Measured properties

Cs3Co(NO2)6 (J2_1 or related) by measurement -> unit cell a = 11.17 Å
MnS (Fm-3m, α, NaCl type) by measurement -> unit cell a = 5.219 Å
CoGa2O4 (Fd-3m, spinel) by measurement -> unit cell a = 8.307 Å
LaB6 (bulk) by measurement -> unit cell a = 4.153 Å
YNbO4 (M (monoclinic)) by measurement -> unit cell a = 5.29 Å, b = 10.94 Å, c = 5.07 Å
HgTi3 (Pm-3m, Cu3Au type, high-temperature form) by measurement -> unit cell a = 4.165 Å
InVTe2O8 (P21/n setting) by measurement -> unit cell a = 7.897 Å, b = 5.139 Å, c = 16.711 Å
Mg0.9225Pb0.0775 (P63/mmc, A3, solid solution limit) by measurement -> unit cell a = 3.215 Å, c = 5.244 Å
Nd4Ca2Na4(PO4)6F2 (P63/m, apatite) by measurement -> unit cell a = 9.436 Å, c = 6.956 Å
Li3N (P6/mmm, α) by measurement -> unit cell a = 3.648 Å, c = 3.875 Å
CaFCl (P4/nmm, PbFCl type) by measurement -> unit cell c = 6.84 Å
UB4 (tetragonal) by measurement -> unit cell a = 7.075 Å, c = 3.979 Å
Ag2Mo6Se6 (M2Mo6X6 type, hexagonal) by measurement -> unit cell c = 4.49 Å
NaReO4 (I41/a, scheelite type) by measurement -> unit cell a = 5.36 Å, c = 11.72 Å
NpN (Fm-3m, NaCl type) by measurement -> unit cell a = 4.897 Å
Ni10P3Sn (Ni10P3Sn type, annealed at 850 °C, in Ni-P-Sn multiphase sample) by measurement -> unit cell a = 7.666 Å